Laboratory data

formula	piezoelectric coefficient d14 (lab-measured) [pC/N]
ZnS (cubic, 298 K)	3.18
BeSO4(H2O)4	7
SiO2 (α-quartz)	-0.7763
NaClO3 (cubic, 298 K)	2.07
CsH2AsO4	5.6
La3Ga5SiO14 (Ca3Ga2Ge4O14 type)	-6.01
SiO2 (quartz, magnitude; sign printed as ±)	0.73
InSb (298 K)	-2.35
Li2SO4(H2O)	-3.9
Sr3Ga2Ge4O14	-6.96
AlPO4 (berlinite)	2.2
SiO2 (quartz)	0.644